Reported measurements

CuCl (cubic) was studied experimentally, and its formation enthalpy equals -135 kJ/mol.
As measured, ZnSe (α, from 635-693 K data, 298 K) is found to have a formation enthalpy of -177.3 kJ/mol.
ZrOCl2 was studied experimentally, and its formation enthalpy equals -1083 kJ/mol.
As measured, CdS (greenockite, 298 K) is found to have a formation enthalpy of -149.6 kJ/mol.